Copper(I) bromide (E_g = 2.99 eV) is a semiconductor. Cs3Bi2I6Br3 is a semiconductor with a bandgap of 2.05 eV.